Reported measurements

Researchers measured KAlSi3O8 (feldspar) and found that its density is 2.551 g/cm³.

When Ge (Fd-3m, diamond cubic, 298 K) is measured, the density is 5.32 g/cm³.

When MnAl2(PO4)2(OH)2(H2O)6 (kayrobertsonite, triclinic, 298 K) is measured, the density is 2.29 g/cm³.

When Li2ThN2 (P-3) is measured, the density is 6.98 g/cm³.

Researchers measured NaBr and found that its density is 3.205 g/cm³.

Researchers measured CdS (greenockite, 298 K) and found that its density is 4.9 g/cm³.

Researchers measured CuCl2(H2O)2 (eriochalcite) and found that its density is 2.54 g/cm³.

When Sr2CdGe2OS6 (tetragonal, X-ray density) is measured, the density is 3.76 g/cm³.

When C (graphite) is measured, the density is 2.21 g/cm³.

When PbWO4 (monoclinic) is measured, the density is 8.46 g/cm³.

Researchers measured InAs (1181 K) and found that its density is 5.504 g/cm³.

Researchers measured CsGaSnS4 (α, orthorhombic) and found that its density is 3.705 g/cm³.

Researchers measured PdF2 and found that its density is 5.76 g/cm³.

Researchers measured Mn2N and found that its density is 6.51 g/cm³.

When ReSi is measured, the density is 13.04 g/cm³.

Researchers measured Ca5In2Sb6 (orthorhombic, X-ray density) and found that its density is 4.87 g/cm³.

When Lu2(SO4)3(H2O)8 (C2/c, monoclinic) is measured, the density is 3.3 g/cm³.

When LiIO3 (α) is measured, the density is 4.49 g/cm³.

When KAlSi3O8 (adularia, natural, 90.6 mol% Or, 7.4% Ab) is measured, the density is 2.577 g/cm³.

Researchers measured Fe0.932O (Fm-3m, rock-salt) and found that its density is 5.658 g/cm³.

Researchers measured Er2PbSe4 (orthorhombic, calculated from X-ray cell) and found that its density is 7.487 g/cm³.

When YbF3 (Pnma, orthorhombic YF3 type, X-ray density) is measured, the density is 8.168 g/cm³.

When Fe (973 K) is measured, the density is 7.56 g/cm³.

When HfBe13 is measured, the density is 3.93 g/cm³.